Experimental results

- TlBa2Ca3Cu4O11 (Tl-1234, oxygen excess of unstated delta): superconducting temperature (measured) 114 K
- Mo6Pb0.9S7.5 (PbMo6S8 type): superconducting temperature (measured) 15.2 K
- ZrB (Fm-3m, B1 (NaCl type)): superconducting temperature (measured) 3.1 K
- Mo24Re20Ru30Pd12Pt14 (P63/mmc, hcp): superconducting temperature (measured) 2.22 K